composition, source, core-level binding energy [eV]
"ZrCr2 (3d5/2, relative to Fermi level, for Zr)", experimental, 178.4
"Fe2O3 (α, 2p3/2 main peak, rust layer on marble, C 1s at 285.0 eV, for Fe)", experimental, 710.7